Reported measurements

When AgAsS2 (R-3, at 640 nm, trechmannite, R1, higher of two polarised reflectances) is measured, the reflectance is 27.2 %.